Experimental results

formula & method & band gap [eV] \\
\hline
InP (300 K) & experiment & 1.31 \\
ZnO (P63mc, wurtzite, from A valence band, two-photon absorption, 6 K) & experiment & 3.44 \\
GaSe (hexagonal, 298 K) & experiment & 2.03 \\
InAs (direct, 0 K) & experiment & 0.42 \\
CdTe (F-43m, zincblende, direct, 77 K) & experiment & 1.59 \\
PbSe (direct, at cryogenic temperature) & experiment & 0.15 \\
InSb (direct, rounded value) & experiment & 0.2 \\
HgIn2Te4 (I-42m, defect stannite, direct, E perpendicular to c, electroreflectance, 300 K) & experiment & 0.9 \\
SiC (β, indirect, 300 K) & experiment & 2.2 \\
Ne (fcc, exciton series limit) & experiment & 21.58 \\
SnO2 & experiment & 3.7 \\
AgBi2I7 (film) & experiment & 1.87 \\
MgTe (F-43m, film, zinc blende, epitaxial film, photoluminescence, 298 K) & experiment & 3.49 \\
ZnO & experiment & 3.27 \\
InAs (298 K) & experiment & 0.33 \\
InAs (direct, at zone centre, estimated for 0 K, 0 K) & experiment & 0.42 \\
Fe2O3 (maghemite (γ)) & experiment & 2.03 \\
SiC (hexagonal, 0 K) & experiment & 3.03 \\
Hg3S2I2 & experiment & 2.25 \\
Cu2ZnSiS4 (α, orthorhombic) & experiment & 3.25 \\
GaAs (cubic (-43m)) & experiment & 1.42 \\
ZnO (typical value) & experiment & 3.36 \\
Si3N4 (amorphous, film, CVD film deposited on c-Si at 500 C) & experiment & 5.0 \\
Si (Fd-3m, diamond structure) & experiment & 1.1 \\
CuIn5S4Se4 (film, spray pyrolysis) & experiment & 1.3 \\
InAs & experiment & 0.43 \\
CdP2 (approximate) & experiment & 1.93 \\
FeSi2 (film, β, approximate, from intrinsic conductivity at T ≥ 900 K, doped sputtered polycrystalline film, resistivity versus temperature) & experiment & 0.8 \\
Al0.52In0.48P (indirect, lattice matched to GaAs) & experiment & 2.3 \\
PtAs2 (polycrystal, thermal gap, approximate, sintered sample, from 700-1000 K data, resistivity vs temperature) & experiment & 0.8 \\
PbWO4 & experiment & 4.7 \\
In0.13Ga0.87N (direct) & experiment & 2.9 \\